Task: give the experimental result for TlCrS2 (powder, for Cr).
Answer: effective paramagnetic moment 3.6 μB

Q: What effective paramagnetic moment has been measured for AmO2 (apparent moment at room temperature, for Am, 298 K)?
A: 1.4 μB.